Researchers measured Sb (100 K) and found that its linear thermal expansion coefficient is 9.3 10⁻⁶/K.

When Dy is measured, the linear thermal expansion coefficient is 10 10⁻⁶/K.

When Pd (500 K) is measured, the linear thermal expansion coefficient is 13 10⁻⁶/K.

When UN (298 to 473 K) is measured, the linear thermal expansion coefficient is 8.5 10⁻⁶/K.

Researchers measured Lu2SiO5 (monoclinic C, along a) and found that its linear thermal expansion coefficient is 9.9 10⁻⁶/K.

When Al2O3 (273 to 2273 K) is measured, the linear thermal expansion coefficient is 9.14 10⁻⁶/K.

When Cu is measured, the linear thermal expansion coefficient is 17.5 10⁻⁶/K.

Researchers measured Al6Si2O13 (ceramic, mullite, mean up to 200 C) and found that its linear thermal expansion coefficient is 4 10⁻⁶/K.

When NaAl11O17 (P63/mmc, β-alumina, Na2O-rich, 6.2-6.8% Na2O, along c) is measured, the linear thermal expansion coefficient is 5.7 10⁻⁶/K.

Researchers measured TiN (δ, 293 to 1273 K) and found that its linear thermal expansion coefficient is 9.35 10⁻⁶/K.

When Sn is measured, the linear thermal expansion coefficient is 26 10⁻⁶/K.

When FeF2 (P42/mnm, rutile, in the basal plane, 298 K) is measured, the linear thermal expansion coefficient is 16.6 10⁻⁶/K.